Researchers measured Pb5Ge3O11 (transition or Curie-Weiss temperature, source does not distinguish) and found that its ferroelectric Curie temperature is 450 K.

Researchers measured K0.95Li0.05Ta0.48Nb0.52O3 (dielectric peak) and found that its ferroelectric Curie temperature is 380 K.